Experimental results

[experimental] V (bcc, for V-V): bond length = 2.632 Å
[experimental] Mn8O10Cl3 (I4/mmm, tetragonal, Mn(5) site, MnCl6 octahedron, shorter distance, for Mn-Cl, 298 K): bond length = 2.59 Å